Reported measurements

compound & method & density [g/cm³] \\
\hline
Ba2SnTe5 (orthorhombic, calculated from lattice parameters) & experiment & 5.953 \\
Ce (Fm-3m, fcc (α), 77 K) & experiment & 8.16 \\
Si3N4 (ceramic, hot-pressed, 298 K) & experiment & 3.2 \\
HgAl2Te4 (chalcopyrite type, tetragonal) & experiment & 5.816 \\
Fe(SO4)(OH)(H2O)2 (butlerite) & experiment & 2.55 \\
AgSbTe2 (composition possibly Ag19Sb29Te52) & experiment & 7.12 \\
Au (Fm-3m, calculated from unit cell) & experiment & 19.302 \\
Ag2Te & experiment & 8.5 \\
HgBr2 (orthorhombic) & experiment & 6.08 \\
AlBr3 (given as relative density) & experiment & 3.2 \\
MgAl2O4 (Fd-3m, spinel, from specific gravity) & experiment & 3.58 \\
AgF (293 K) & experiment & 7.076 \\
Gd (α) & experiment & 7.948 \\
Mn(OH)2 (pyrochroite, specific gravity, 291 K) & experiment & 3.258 \\
S (printed as specific gravity of mineral) & experiment & 2.1 \\
Tm (printed as specific gravity) & experiment & 9.314 \\
Co3V2O8 (orthorhombic) & experiment & 4.7 \\
S (from specific gravity) & experiment & 2.07 \\
Co3C & experiment & 8.098 \\
Cu7.07Ni4Sn12S32 (cubic) & experiment & 4.764 \\
CdSO4(H2O)7 (given as specific gravity) & experiment & 2.4 \\
ZnS (crystalline, same for blende and wurtzite) & experiment & 4.09 \\
Al2BeO4 (chrysoberyl, approximate, natural mineral) & experiment & 3.72 \\
MgO (theoretical density) & experiment & 3.57 \\
HNO3(H2O) (Pna21, orthorhombic, 85 K) & experiment & 1.816 \\
I (orthorhombic C, 298 K) & experiment & 4.93 \\
TiO2 (I41/amd, anatase, given as specific gravity) & experiment & 3.9 \\
Re & experiment & 20.99 \\
ZnGa2Se4 (defect chalcopyrite structure uncertain) & experiment & 5.21 \\
MgCl2(H2O)6 (bischofite) & experiment & 1.57 \\
NaAlSi3O8 (P-1, high albite (analbite), 298 K) & experiment & 2.611 \\
Re (hcp) & experiment & 21.03 \\